Reported measurements

compound & method & formation enthalpy [kJ/mol] \\
\hline
FeI2 & experiment & -116 \\
CuBr2 (monoclinic) & experiment & -141.8 \\